Measured properties

compound	optical gap (experimental) [eV]
Pb4S3I2 (orthorhombic, direct transition; high-pressure phase, quenched)	1.84
CeOs4Sb12 (Im-3, filled skutterudite, optical)	0.03
HgGa2S4 (if edge analysed as indirect transitions, unpolarized optical absorption)	2.79
As37.6Se62.4 (amorphous, glass; edge at 15% transmission, 0.178 cm thick (absorption about 8 cm-1), optical transmission, 298 K)	1.52
In2O3 (film, 2.7e+20 carriers per cm³, Sn-doped (ITO), as-deposited by reactive DC magnetron sputtering, Burstein-Moss shifted)	3.75
ZnO (P63mc, film, 1.5e+19 carriers per cm³, wurtzite, direct, undoped, nanocrystalline, Tauc plot)	3.27
BiSeBr (light polarised E perpendicular to c, in the basal plane)	1.54
K6Sb12O18(SbS3)2 (cetineite, optical absorption threshold, 298 K)	2.29
CdS (film, direct, spray-deposited (ESAVD) film, UV-visible spectrophotometry)	2.43
K0.3MoO3 (Peierls gap, in the insulating state below 180 K, optical reflectivity)	0.15
TiO2 (amorphous, film, direct Tauc plot, as-deposited at 300 °C on glass, Tauc plot)	3.34
K2CsSb (optical absorption)	1.0
Si0.9H0.1 (amorphous, film, hydrogenated amorphous silicon, intrinsic, about 10% H)	1.7
Zn0.96Al0.04O (film, 4 at.% Al doped, Burstein-Moss shifted, thermal ALD at 200 °C, Tauc plot)	3.67
Cd0.4Zn0.6O (P63mc, film, wurtzite, direct, electrodeposited polycrystalline film, optical transmission)	2.95
BiOCl (powder, hierarchical microcrystals of nanoplates, 31 nm primary particles, diffuse reflectance)	3.26